Reported measurements

Researchers measured Ti4O7 (low-temperature triclinic, 120 K) and found that its unit cell is a = 5.591 Å, b = 7.131 Å, c = 12.487 Å. When DyPO4(H2O)0.5 (P6222, hexagonal) is measured, the unit cell is a = 6.8 Å, c = 6.29 Å. Researchers measured TaS2 (P-3m1, 1T) and found that its unit cell is c = 5.85 Å. When Cd3P2 (P42/nmc, Zn3P2 type) is measured, the unit cell is a = 8.76 Å, c = 12.3 Å. When Fe2(SO4)3(H2O)9 (coquimbite) is measured, the unit cell is a = 10.922 Å, c = 17.084 Å. Researchers measured Ni3Ge (Pm-3m, Cu3Au type) and found that its unit cell is a = 3.567 Å. Researchers measured Cr2Si2Te6 (hexagonal) and found that its unit cell is c = 20.665 Å. When MgZn2 (β'1, hexagonal, coherent rod precipitate in Mg-Zn alloy) is measured, the unit cell is a = 5.2 Å, c = 8.5 Å. Researchers measured Ta (Im-3m, native mineral grains, possibly impure) and found that its unit cell is a = 3.296 Å. Researchers measured HgCl2 (HgCl2 type) and found that its unit cell is a = 5.96 Å, b = 12.74 Å, c = 4.33 Å. When (Li(NH3)4)4Sn4(NH3)4 (I2/a setting) is measured, the unit cell is a = 16.272 Å, b = 10.59 Å, c = 20.699 Å. Researchers measured PbSeO3 (molybdomenite, monoclinic) and found that its unit cell is b = 5.514 Å.